Reported measurements

Experiments find that Si3N4 (ceramic, hot-pressed with MgO additive) has a linear thermal expansion coefficient of 3 10⁻⁶/K.
Experiments find that Y2O3 (cubic, 923 to 1773 K) has a linear thermal expansion coefficient of 9.4 10⁻⁶/K.
Experiment gives ZnO (P63mc, wurtzite, in the basal plane, 300 K) a linear thermal expansion coefficient of 4.75 10⁻⁶/K.
Experiments find that HfMgMo1.5W1.5O12 (along b) has a linear thermal expansion coefficient of 6.59 10⁻⁶/K.